Reported measurements

As measured, Pb (approximate rounded value) is found to have a Young's modulus of 16 GPa.